Reported measurements

SnO2 (O 1s, for O) | experimental | core-level binding energy 530.5 eV